## Sr2ScO3CoAs (P4/nmm, polycrystal, Sr2GaO3CuS type)
Experimental results
Curie temperature: 48 K

## Mn5Ge3
Experimental results
Curie temperature: 300 K

## LaOCoAs (approximate value)
Experimental results
Curie temperature: 56 K

## Fe0.507Co0.471V0.022
Experimental results
Curie temperature: 1253 K

## MnFe2O4 (Fd-3m, polycrystal, spinel, slowly cooled and annealed)
Experimental results
Curie temperature: 555 K

## Mn1.08Bi (quenched high-temperature phase)
Experimental results
Curie temperature: 440 K

## La0.7Ca0.3MnO3 (approximate, stoichiometric sample)
Experimental results
Curie temperature: 250 K

## Fe0.65Co0.35 (cubic)
Experimental results
Curie temperature: 1210 K

## PrCo2B2 (I4/mmm, ThCr2Si2 type)
Experimental results
Curie temperature: 19.5 K

## La0.67Sr0.33MnO3 (16O sample, oxygen-excess O3+y (cation vacancies))
Experimental results
Curie temperature: 367 K

## Fe (film, 2 monolayers epitaxial on W(110), perpendicular order)
Experimental results
Curie temperature: 450 K

## Na0.70MnO2 (approximate)
Experimental results
Curie temperature: 60 K

## Gd0.537Au0.463 (amorphous)
Experimental results
Curie temperature: 99 K

## Fe2.25V0.75Si
Experimental results
Curie temperature: 240 K

## Fe80P12.5C7.5 (amorphous)
Experimental results
Curie temperature: 586 K

## NdNiSi2 (Cmcm, CeNiSi2 type)
Experimental results
Curie temperature: 9.5 K

## Y3Fe27.4V1.6 (C2/m, powder)
Experimental results
Curie temperature: 435 K

## GdNi2 (Fd-3m, polycrystal, MgCu2 type)
Experimental results
Curie temperature: 78 K

## NpOs2 (Laves phase)
Experimental results
Curie temperature: 7.5 K

## Co2TiO4 (Fd-3m, ceramic, spinel)
Experimental results
Curie temperature: 53 K

## Eu0.966Gd0.034O
Experimental results
Curie temperature: 135 K

## Ho
Experimental results
Curie temperature: 23 K

## Ni0.89V0.11 (approximate, transition not sharp, agrees with low-field susceptibility)
Experimental results
Curie temperature: 6 K

## Nd0.5Sr0.5MnO3 (Imma, approximate; becomes charge-ordered antiferromagnet below about 150 K)
Experimental results
Curie temperature: 250 K

## Tl2Mn2O7 (Fd-3m, pyrochlore)
Experimental results
Curie temperature: 118 K

## (In0.98Cr0.02)2O3 (film, dilute doped oxide, ferromagnetism possibly from impurity phases)
Experimental results
Curie temperature: 900 K

## Gd2Mo2O7 (Fd-3m, pyrochlore)
Experimental results
Curie temperature: 78 K

## Ni41Co9Mn32Ga18 (austenite)
Experimental results
Curie temperature: 456 K

## Co2MnSn (Fm-3m, L2_1)
Experimental results
Curie temperature: 829 K

## Mn4.85Fe0.15Ge3 (P63/mcm, polycrystal, D8_8 type, approximate, in 1 kOe field)
Experimental results
Curie temperature: 296 K

## Sr2CrOsO6 (double perovskite)
Experimental results
Curie temperature: 725 K

## Ni0.76Ga0.24
Experimental results
Curie temperature: 10 K